When Pt (293 K) is measured, the thermal conductivity is 72 W/(m K). When Si3N4 (ceramic, sintered, typical grade, 298 K) is measured, the thermal conductivity is 33 W/(m K). Researchers measured Sb (along c, 298 K) and found that its thermal conductivity is 17.9 W/(m K). Researchers measured Bi2Te3 (lattice part, approximate maximum value, in the basal plane, 10 K) and found that its thermal conductivity is 60 W/(m K). Researchers measured LuCo4Sb12 (filled skutterudite, approximate, preliminary result, metastable phase, 300 K) and found that its thermal conductivity is 1.4 W/(m K). When Mo (2200 K) is measured, the thermal conductivity is 96 W/(m K). When H2O (ice Ih, 273.15 K) is measured, the thermal conductivity is 2.16 W/(m K). When Sn (β, 293 K) is measured, the thermal conductivity is 64.4 W/(m K). Researchers measured Cr7C3 (298 K) and found that its thermal conductivity is 15.23 W/(m K). When Y2.91Yb0.09Al5O12 (Ia-3d, garnet, doped with 3% Yb, 303 K) is measured, the thermal conductivity is 6.8 W/(m K). When TiO2 (polycrystal, sample density 4157 kg/m3, 1000 K) is measured, the thermal conductivity is 3.46 W/(m K). When ZrSiO4 (ceramic, zircon, corrected to zero porosity, 673 K) is measured, the thermal conductivity is 5.19 W/(m K). Researchers measured Na0.01Sn0.99Se (polycrystal, p-type, perpendicular to pressing direction, 823 K) and found that its thermal conductivity is 0.53 W/(m K). Researchers measured NaCl (halite, 298 K) and found that its thermal conductivity is 6.5 W/(m K). Researchers measured (LaS)1.14NbS2 (polycrystal, misfit-layered, lattice part, textured polycrystal, in the basal plane, 950 K) and found that its thermal conductivity is 1.86 W/(m K). Researchers measured Te (along c, 298 K) and found that its thermal conductivity is 3.96 W/(m K). When GaN (film, MOVPE lateral overgrowth film, lowest dislocation density, in the basal plane, 80 K) is measured, the thermal conductivity is 1000 W/(m K). Researchers measured Mn (273 K) and found that its thermal conductivity is 7.7 W/(m K). Researchers measured RbCl (80 K) and found that its thermal conductivity is 11 W/(m K). Researchers measured KGd(WO4)2 (along b, 298 K) and found that its thermal conductivity is 2.6 W/(m K). When ZrSiO4 (ceramic) is measured, the thermal conductivity is 5.81 W/(m K). When Al2O3 (ceramic, typical pure alumina cutting tool, 298 K) is measured, the thermal conductivity is 17 W/(m K). When Ta (Im-3m, bcc (A2), 293 K) is measured, the thermal conductivity is 57.4 W/(m K). Researchers measured CaF2 (298 K) and found that its thermal conductivity is 10.96 W/(m K). When Co (β (HCP)) is measured, the thermal conductivity is 96 W/(m K). When Al2O3 (α, dense, 573 K) is measured, the thermal conductivity is 15.9 W/(m K). When Sm (77 K) is measured, the thermal conductivity is 7.1 W/(m K). When SiO2 (amorphous, highest-purity specimen, 400 K) is measured, the thermal conductivity is 1.52 W/(m K). When SrF2 (Fm-3m, 300 K) is measured, the thermal conductivity is 8.3 W/(m K). Researchers measured AlN (hexagonal, 500 K) and found that its thermal conductivity is 150 W/(m K). When Ti (approximate value, 300 K) is measured, the thermal conductivity is 18 W/(m K). Researchers measured Mo (293 K) and found that its thermal conductivity is 155 W/(m K).